- FeOOH (lepidocrocite, against alpha-Fe, for Fe, 295 K): isomer shift (experimental) 0.37 mm/s
- FeGe2 (relative to alpha-Fe; precipitate phase in Fe-doped Ge, for Fe, 298 K): isomer shift (experimental) 0.31 mm/s